Experimental results

When S (sublimation enthalpy at 298 K, 298 K) is measured, the cohesive energy is 277 kJ/mol. When Yb (standard enthalpy of atomisation from the element's standard state, not 0 K energy) is measured, the cohesive energy is 152 kJ/mol. Researchers measured Ba (enthalpy of atomization) and found that its cohesive energy is 182 kJ/mol. Researchers measured Ho (sublimation enthalpy to monatomic gas at 298 K, 298 K) and found that its cohesive energy is 301 kJ/mol. When Tl (hcp, atomisation enthalpy at 298 K, 298 K) is measured, the cohesive energy is 180 kJ/mol. Researchers measured Cs (enthalpy of atomization at 25 °C, 298 K) and found that its cohesive energy is 78 kJ/mol. Researchers measured Mo (atomisation enthalpy at 298.15 K, 298 K) and found that its cohesive energy is 658 kJ/mol. Researchers measured Ba (heat of atomization at 25 C, 298 K) and found that its cohesive energy is 176 kJ/mol. When Cu (enthalpy of atomisation) is measured, the cohesive energy is 338 kJ/mol. When Fe (atomisation enthalpy at 298.15 K, 298.15 K) is measured, the cohesive energy is 418 kJ/mol. Researchers measured Cr (atomisation enthalpy) and found that its cohesive energy is 397 kJ/mol. Researchers measured Ho (P63/mmc, hcp) and found that its cohesive energy is 293 kJ/mol. Researchers measured PbO (standard enthalpy of atomisation at 298 K, 298 K) and found that its cohesive energy is 662 kJ/mol. Researchers measured Cs (standard enthalpy of atomisation, not 0 K energy) and found that its cohesive energy is 78 kJ/mol. Researchers measured Ag (enthalpy of atomisation at 298 K, from standard state, 298 K) and found that its cohesive energy is 285 kJ/mol. When GeSe is measured, the cohesive energy is 642 kJ/mol. Researchers measured SnO (enthalpy at 298 K, per formula unit, 298.15 K) and found that its cohesive energy is 837 kJ/mol. When LiH (standard enthalpy of atomisation at 298 K, 298 K) is measured, the cohesive energy is 468 kJ/mol. When Rb (bcc) is measured, the cohesive energy is 82 kJ/mol. Researchers measured Pr (dhcp, sublimation enthalpy at 298 K, 298 K) and found that its cohesive energy is 356 kJ/mol. When Ti (standard enthalpy of atomisation) is measured, the cohesive energy is 473 kJ/mol. When Th (standard enthalpy of atomisation from the element's standard state, not 0 K energy) is measured, the cohesive energy is 602 kJ/mol. Researchers measured S (enthalpy of formation of monatomic gas at 298 K, 298 K) and found that its cohesive energy is 277 kJ/mol. When Al (standard enthalpy of atomisation) is measured, the cohesive energy is 330 kJ/mol.